Ca (enthalpy of atomisation at 298 K, not 0 K, 298 K) by measurement -> cohesive energy 46.04 kcal/mol
Ho (P63/mmc, hcp, atomization enthalpy at 298 K, 298 K) by measurement -> cohesive energy 70 kcal/mol
Cs (heat of sublimation of the metal, 298 K) by measurement -> cohesive energy 18.7 kcal/mol
Se by measurement -> cohesive energy 56.7 kcal/mol
Po (enthalpy of atomisation at 298 K, 298 K) by measurement -> cohesive energy 34.5 kcal/mol
BeF2 (experimental atomization energy per formula unit) by measurement -> cohesive energy 359.4 kcal/mol
Sm (heat of sublimation) by measurement -> cohesive energy 49.9 kcal/mol
As (enthalpy of atomisation at 298 K, 298 K) by measurement -> cohesive energy 72.3 kcal/mol
Sm (rhombohedral, atomization enthalpy at 298 K, 298 K) by measurement -> cohesive energy 50 kcal/mol
Ga (enthalpy of formation of gaseous atoms at 298 K, 298 K) by measurement -> cohesive energy 66 kcal/mol
Co (enthalpy of atomization at 298 K, 298 K) by measurement -> cohesive energy 102.4 kcal/mol
Sc (heat of sublimation) by measurement -> cohesive energy 88 kcal/mol
B (enthalpy of atomisation at 298 K, 298 K) by measurement -> cohesive energy 135 kcal/mol
FeCl2 (298 K) by measurement -> cohesive energy 234 kcal/mol
Si (sublimation enthalpy to monatomic gas at 298 K, 298 K) by measurement -> cohesive energy 108 kcal/mol
K (heat of atomization at 300 K, 300 K) by measurement -> cohesive energy 22 kcal/mol